Experimental results

FeO (at 590 nm) was studied experimentally, and its refractive index equals 2.3. As measured, MgCl2 (at 589 nm, hexagonal, higher of two listed values) is found to have a refractive index of 1.7. As measured, BeAl2O4 (at 589 nm, chrysoberyl, colorless natural crystal, greatest principal value) is found to have a refractive index of 1.8. As measured, Mg3(BO3)2 (at 589 nm, kotoite, least principal value) is found to have a refractive index of 1.6.